formula, source, Seebeck coefficient [μV/K]
"Mo (older Pb reference scale, 150 K)", lab-measured, 0.94